Experimental results

Nb (α phase (H in solid solution), for H, 120 to 293 K) by measurement -> diffusion prefactor D0 9e-05 cm²/s
NiO (for Fe, 1073 to 1373 K) by measurement -> diffusion prefactor D0 0.0018 cm²/s
Ge (for Ge) by measurement -> diffusion prefactor D0 18.5 cm²/s
KAlSi3O8 (orthoclase, for Ar) by measurement -> diffusion prefactor D0 0.0374 cm²/s